Values from experiment

formula	zone-centre TO phonon (experimental) [cm⁻¹]
Al0.24Ga0.76N (film, A1, partially relaxed on GaN, along c)	550.7
SrF2 (Fm-3m, fluorite, F1u mode)	217
C (Fd-3m, diamond)	1334
RbI	74.6
RbI (Fm-3m, rock salt)	75.01
BaF2 (Fm-3m, fluorite, F1u mode)	184
AlN (wurtzite, A1, 325 nm excitation, 298 K)	609.2
GaSb (F-43m, zincblende, 300 K)	231
GaAs (F-43m, zincblende, 296 K)	268.2
InSb (160 K)	181.5
SrO (Fm-3m, NaCl type)	227
GaAs (F-43m, zincblende)	267.3